[lab-measured] Co(OH)2 (hexagonal, 298 K): formation enthalpy = -541 kJ/mol
[lab-measured] NaNO3 (hexagonal, 298 K): formation enthalpy = -468 kJ/mol
[lab-measured] Zr(SO4)2(H2O) (298 K): formation enthalpy = -2550 kJ/mol
[lab-measured] Cu3AsS3 (298 K): formation enthalpy = -164 kJ/mol